Values from experiment

Measurements on Pb (approximate typical value) yield a Young's modulus of 16 GPa.
Measurements on Sm0.75Y0.25S (Fm-3m, NaCl type, along [110]) yield a Young's modulus of 45 GPa.
By experiment, one obtains for Si a Young's modulus of 171 GPa.
Measurements on Pd (fcc) yield a Young's modulus of 110 GPa.